- MgCd (Pmma, B19): formation enthalpy (lab-measured) -16 kJ/mol
- K2BeCl4 (298 K): formation enthalpy (lab-measured) -1410 kJ/mol
- BaC2 (tetragonal, 298 K): formation enthalpy (lab-measured) -74 kJ/mol
- CrCl3 (hexagonal): formation enthalpy (lab-measured) -555 kJ/mol
- Co(NH3)6Cl2 (cubic): formation enthalpy (lab-measured) -999 kJ/mol
- Ag4GeS4 (298 K): formation enthalpy (lab-measured) -235 kJ/mol
- NaNH4HPO4(H2O)4 (298 K): formation enthalpy (lab-measured) -2860 kJ/mol
- SiC (hexagonal, 298 K): formation enthalpy (lab-measured) -63 kJ/mol
- Cd3As2 (298 K): formation enthalpy (lab-measured) -61 kJ/mol
- CrN (Fm-3m, B1, 298 K): formation enthalpy (lab-measured) -123 kJ/mol
- Cr(H2O)6PO4 (purple form, 298 K): formation enthalpy (lab-measured) -3230 kJ/mol
- NaCN (cubic, 298 K): formation enthalpy (lab-measured) -91 kJ/mol